Laboratory data

As measured, BN (F-43m, (111) face, zincblende, load 4.9 N, along [11-2], 298 K) is found to have a Knoop hardness of 42 GPa.
VSi2 (hexagonal) was studied experimentally, and its Knoop hardness equals 9.8 GPa.
(ZrO2)0.974(Y2O3)0.026 (ceramic, tetragonal, sintered, density 5.835 g/cm3) was studied experimentally, and its Knoop hardness equals 11 GPa.
TiN (cubic) was studied experimentally, and its Knoop hardness equals 19 GPa.
ZrC was studied experimentally, and its Knoop hardness equals 26 GPa.
As measured, TiB2 (hexagonal) is found to have a Knoop hardness of 26 GPa.
As measured, BN (cubic, approximate guide value, abrasive grain) is found to have a Knoop hardness of 45 GPa.
SiC (ceramic, α, load 9.81 N, pressureless sintered, 3.10 g/cm3) was studied experimentally, and its Knoop hardness equals 20 GPa.